As measured, BaTiO3 (tetragonal, effective, [111]-poled multidomain, 8 um domains, along [111], 298 K) is found to have a piezoelectric coefficient d31 of -159.2 pC/N.
As measured, BaTiO3 (ceramic, grain size about 2 um) is found to have a piezoelectric coefficient d31 of -185 pC/N.
Ba0.8Pb0.12Ca0.08TiO3 (ceramic, poled) was studied experimentally, and its piezoelectric coefficient d31 equals -20 pC/N.
As measured, BaTiO3 (tetragonal, [111]-poled multidomain, 80 um domains, along [111], 298 K) is found to have a piezoelectric coefficient d31 of -85.3 pC/N.
K0.95Li0.05Ta0.61Nb0.39O3 (tetragonal perovskite, near the cubic-tetragonal phase boundary) was studied experimentally, and its piezoelectric coefficient d31 equals -183.1 pC/N.
As measured, GaN (film, effective, converse effect) is found to have a piezoelectric coefficient d31 of -1.4 pC/N.
BeO was studied experimentally, and its piezoelectric coefficient d31 equals -0.12 pC/N.
As measured, PbNb2O6 (ceramic, poled ceramic, approximate) is found to have a piezoelectric coefficient d31 of -9 pC/N.
As measured, ZnS (P63mc, wurtzite) is found to have a piezoelectric coefficient d31 of -1.1 pC/N.
As measured, Ba0.97Pb0.03TiO3 (ceramic, composition converted from mass percent) is found to have a piezoelectric coefficient d31 of -38 pC/N.
As measured, Pb(Zn0.33333Nb0.66667)0.955Ti0.045O3 (298 K) is found to have a piezoelectric coefficient d31 of -970 pC/N.
BaTiO3 (ceramic) was studied experimentally, and its piezoelectric coefficient d31 equals -56 pC/N.
BaTiO3 (ceramic, tetragonal perovskite, poled ceramic) was studied experimentally, and its piezoelectric coefficient d31 equals -78 pC/N.
As measured, LiNbO3 is found to have a piezoelectric coefficient d31 of -1 pC/N.
Pb(Yb0.5Nb0.5)0.6Ti0.4O3 ([001] poled, domain engineered) was studied experimentally, and its piezoelectric coefficient d31 equals -500 pC/N.
BaTiO3 (tetragonal, effective value, [111]c poled multidomain crystal, domain size 6.5 um, incompletely poled, 298 K) was studied experimentally, and its piezoelectric coefficient d31 equals -180 pC/N.